Measured properties

formula, source, Néel temperature [K]
Pr0.5Sr0.5MnO3 (ferromagnetic to charge-ordered antiferromagnetic transition), measured, 165
"Fe2O3 (R-3c, hematite (α, corundum type), weakly ferromagnetic below this temperature)", measured, 956
UNi2Al3 (incommensurate order), measured, 4.6
"SmFeAsO (Fe sublattice ordering, undoped parent)", measured, 135
CuCl2(H2O)2, measured, 4.336
CrVO4 (Cmcm), measured, 50
"ErNiSi2 (Cmcm, CeNiSi2 type)", measured, 3
"Gd2Cl3 (approximate, from tiny specific heat anomaly)", measured, 23
"NdMnO3 (Pnma, orthorhombic)", measured, 85
CaFe2O4, measured, 180
"Y3Ni13B2 (cusp, weak ferromagnetic component superposed)", measured, 68
Ce(Os0.97Re0.03)2Al10, measured, 21
FeSn2, measured, 377
"SmFeAsO (Cmme, orthorhombic, Fe sublattice, spin-density wave)", measured, 140
Co3O4, measured, 30
"NiO (slightly nonstoichiometric Ni(1-δ)O, prepared at 1100 C, in 7 T field)", measured, 530
"Co0.2Cu0.2Mg0.2Ni0.2Zn0.2O (Fm-3m, rock-salt)", measured, 120
YBa2Cu2.86Al0.14O6.25 (plane Cu2 ordering (TN1)), measured, 410
"UN (Fm-3m, NaCl type, approximate)", measured, 54
KO2, measured, 7.1
"UOS (P4/nmm, PbFCl type)", measured, 55
CoCl2(H2O)2, measured, 17.5
"Mn3O(SeO3)3 (C2/m, powder, upper of two antiferromagnetic transitions)", measured, 45
"NaCr2O4 (Pnma, polycrystal, CaFe2O4 type)", measured, 125